Values from experiment

Q: What transition pressure has been measured for CuGeO3 (monoclinic, to orthorhombic, solid NaCl medium)?
A: 18 GPa.

Q: What transition pressure has been measured for As (to As-III, 300 K)?
A: 46 GPa.

Task: give the experimental result for CrTe (P63/mmc, NiAs type, to MnP type).
Answer: transition pressure 13 GPa

Q: What transition pressure has been measured for Sr (from undetermined high-pressure structure to Ba-IV type)?
A: 46 GPa.

Q: What transition pressure has been measured for Rb (incommensurate tI19.3 (Rb-IV), to tI4-Sn type (Rb-V), 298 K)?
A: 20 GPa.

Q: What transition pressure has been measured for Yb (ccp, to hP3-Nd type structure)?
A: 98 GPa.

Q: What transition pressure has been measured for Ho (hR24, to mS4)?
A: 102 GPa.

Task: give the experimental result for Ge (I41/amd, tI4-Sn type, to oI4-Sn type; lower stability limit of new phase, 298 K).
Answer: transition pressure 75 GPa

Q: What transition pressure has been measured for Br (solid, to body-centred orthorhombic Immm)?
A: 80 GPa.

Q: What transition pressure has been measured for Am (Fm-3m, cF4-Cu, to oF8-Am type, 298 K)?
A: 10 GPa.

Q: What transition pressure has been measured for ZnO (ZnS type, to NaCl or NiAs type, coordination 4 to 6)?
A: 9.1 GPa.

Q: What transition pressure has been measured for KNO3 (III, to phase IV, 370 K)?
A: 0.49 GPa.

Task: give the experimental result for CaO (Fm-3m, B1, to B2 structure).
Answer: transition pressure 61 GPa